In the laboratory, Al2O3 (ceramic, >99.8% purity, grain size 1.75 um) shows a Young's modulus of 407 GPa. In the laboratory, Cu (polycrystal, electrodeposited, sulfate bath, no addition agents) shows a Young's modulus of 98 GPa. According to lab measurements, W (along [100]) has a Young's modulus of 411 GPa. According to lab measurements, HfN (ceramic, above onset of plastic behaviour, porosity unknown, 2588 K) has a Young's modulus of 55 GPa. According to lab measurements, As0.1Se0.9 (amorphous) has a Young's modulus of 11 GPa. According to lab measurements, Ti (polycrystal, α, 298 K) has a Young's modulus of 115 GPa. In the laboratory, Ta (bcc) shows a Young's modulus of 185 GPa. In the laboratory, TmZn (polycrystal average from single-crystal constants, 300 K) shows a Young's modulus of 97 GPa. In the laboratory, Cu (polycrystal, bulk reference material) shows a Young's modulus of 120 GPa. According to lab measurements, Al2O3 (sapphire, fibre, tensile modulus) has a Young's modulus of 470 GPa. According to lab measurements, ZrO2 (ceramic, tetragonal, yttria-stabilised (Y-TZP)) has a Young's modulus of 200 GPa. In the laboratory, Al3Ti (I4/mmm, polycrystal, tI8, average of single-crystal constants) shows a Young's modulus of 216 GPa. According to lab measurements, Nb4AlC3 (polycrystal, highly textured polycrystal, in the basal plane) has a Young's modulus of 365 GPa. According to lab measurements, MgO (cubic) has a Young's modulus of 317 GPa. In the laboratory, Mg (P63/mmc, A3, 298 K) shows a Young's modulus of 45 GPa. According to lab measurements, SiC (F-43m, 3C, along [001]) has a Young's modulus of 314 GPa. According to lab measurements, Sn has a Young's modulus of 55 GPa. In the laboratory, La shows a Young's modulus of 36 GPa. In the laboratory, Si (film, undoped polysilicon, polished, 298 K) shows a Young's modulus of 167 GPa. According to lab measurements, MoS2 (film, sputtered 100 nm film on SiO2, 0-90 nm indentation depth) has a Young's modulus of 136 GPa. According to lab measurements, C (graphite) has a Young's modulus of 8.8 GPa. According to lab measurements, SiC (ceramic, typical value, 298 K) has a Young's modulus of 350 GPa. According to lab measurements, Ca (Fm-3m, fcc) has a Young's modulus of 24 GPa. According to lab measurements, Tb (P63/mmc, hcp) has a Young's modulus of 57 GPa. In the laboratory, Al2O3 (substrate) shows a Young's modulus of 400 GPa. According to lab measurements, Cr3Si has a Young's modulus of 351 GPa. In the laboratory, H2O (ice, 269 K) shows a Young's modulus of 9.9 GPa. In the laboratory, ZnSe shows a Young's modulus of 80 GPa. In the laboratory, Ni (fully dense, 298 K) shows a Young's modulus of 200 GPa. In the laboratory, Ti2AlC (film, dense cold-sprayed coating, 7000 uN load, 298 K) shows a Young's modulus of 273 GPa. In the laboratory, TiAl (γ, approximate, 298 K) shows a Young's modulus of 170 GPa. In the laboratory, Ni (Fm-3m, fcc) shows a Young's modulus of 206 GPa.